When Ni (polycrystal, for Cr, 1373 to 1543 K) is measured, the activation energy of diffusion is 272.6 kJ/mol.

When Th (polycrystal, α, for Fe, 1238 to 1558 K) is measured, the activation energy of diffusion is 80.8 kJ/mol.

Researchers measured Bi2O3 (for Bi, 983 to 1053 K) and found that its activation energy of diffusion is 276.3 kJ/mol.

Researchers measured KBr (infinite dilution, for Tl, 623 to 783 K) and found that its activation energy of diffusion is 194 kJ/mol.

When Fe (Fm-3m, γ, for H) is measured, the activation energy of diffusion is 43.2 kJ/mol.

Researchers measured Mo0.2Nb0.8 (chemical interdiffusion, for Mo, 1673 to 2648 K) and found that its activation energy of diffusion is 428.7 kJ/mol.

When Cr0.51Fe0.49 (for Fe, 1313 to 1673 K) is measured, the activation energy of diffusion is 313 kJ/mol.

When Cd (hcp, self-diffusion, for Cd, in the basal plane) is measured, the activation energy of diffusion is 82 kJ/mol.

When Ni0.53Sb0.47 (polycrystal, γ, for Sb, 1150 to 1373 K) is measured, the activation energy of diffusion is 258 kJ/mol.

Researchers measured Pb0.798Tl0.202 (polycrystal, for Tl, 479 to 596 K) and found that its activation energy of diffusion is 99.6 kJ/mol.

When ZrO2 (for O) is measured, the activation energy of diffusion is 188.2 kJ/mol.

When Ce (polycrystal, γ, below 1003 K, for Co) is measured, the activation energy of diffusion is 35.6 kJ/mol.

When Cu0.996Sn0.004 (polycrystal, for Cu, 1005 to 1145 K) is measured, the activation energy of diffusion is 200 kJ/mol.

When Fe (Im-3m, α, for C) is measured, the activation energy of diffusion is 83 kJ/mol.

Researchers measured Co0.89Ni0.11 (for Co, 1436 to 1666 K) and found that its activation energy of diffusion is 290.1 kJ/mol.

When CeO2 (defect concentration 4%, for O) is measured, the activation energy of diffusion is 50 kJ/mol.

Researchers measured Ta (Im-3m, bcc, for N) and found that its activation energy of diffusion is 158.5 kJ/mol.

When Sn (for Cd, along c, 463 to 498 K) is measured, the activation energy of diffusion is 118.1 kJ/mol.

Researchers measured Nb0.025Zr0.95Mo0.025 (polycrystal, for Zr, 1473 to 1773 K) and found that its activation energy of diffusion is 180 kJ/mol.

Researchers measured Al2O3 (for O) and found that its activation energy of diffusion is 787 kJ/mol.

Researchers measured Si (approximate value, for Si) and found that its activation energy of diffusion is 490 kJ/mol.

When Al (self-diffusion, for Al) is measured, the activation energy of diffusion is 142.8 kJ/mol.

Researchers measured Al0.5Zn0.5 (polycrystal, for Zn, 558 to 611 K) and found that its activation energy of diffusion is 100 kJ/mol.

Researchers measured V (Im-3m, bcc, for O) and found that its activation energy of diffusion is 123 kJ/mol.